By experiment, one obtains for KMnF3 a Curie-Weiss temperature of -238 K.

By experiment, one obtains for Bi0.5Ca0.25Pb0.25Fe0.5Mn0.25Ti0.25O3 (double perovskite) a Curie-Weiss temperature of 250 K.

Measurements on GdRhSi (Pnma, TiNiSi type) yield a Curie-Weiss temperature of 90 K.

By experiment, one obtains for Li1.0Zn0.4Mn1.4Cr0.2O4 (Fd-3m, cubic spinel) a Curie-Weiss temperature of 44 K.